Laboratory data

[experimental] NaCl (973 K): thermal conductivity = 1.7 W/(m K)